Reported measurements

YBa2Cu3O6.93 (ceramic, as-synthesized, slow cooled in O2) by measurement -> unit cell a = 3.82 Å, b = 3.89 Å, c = 11.69 Å
SnBi4Te4 (trigonal) by measurement -> unit cell a = 4.43 Å, c = 17.74 Å
Zn(N2H4)2Cl2 by measurement -> unit cell a = 8.99 Å, b = 7.92 Å, c = 4.13 Å
BaHgSnS4 (orthorhombic) by measurement -> unit cell a = 10.8 Å, b = 10.84 Å, c = 6.61 Å